Laboratory data

- Al2(SO4)3(H2O)15 (at 589 nm, alunogen, middle principal value): refractive index (measured) 1.461
- CaMgAl(PO4)2(OH)(H2O)4 (Pbca, at 589 nm, overite, least principal value): refractive index (measured) 1.568
- K2S2O8 (triclinic): refractive index (measured) 1.4669
- Sb2S3 (at 762 nm, stibnite, least principal value): refractive index (measured) 3.194
- Al2O3 (R-3c, at 10000 nm, corundum, in the basal plane, 298 K): refractive index (measured) 0.88
- LiAlSi2O6 (at 589 nm, high-temperature tetragonal spodumene, in the basal plane): refractive index (measured) 1.519
- CuSO4(H2O)5 (at 589 nm): refractive index (measured) 1.5141
- W (at 248 nm, 298 K): refractive index (measured) 3.4
- Pb0.92La0.08(Zr0.70Ti0.30)0.98O3 (ceramic, at 633 nm): refractive index (measured) 2.48
- PbSO4 (at 589 nm): refractive index (measured) 1.88
- Fe4(PO4)3(OH)3(H2O)12 (at 589 nm, cacoxenite, Trenic natural mineral, in the basal plane): refractive index (measured) 1.58
- LiNbO3 (at 1064 nm, doped with 5 mol% MgO, Li/Nb = 0.946 (congruent melt), along c): refractive index (measured) 2.1456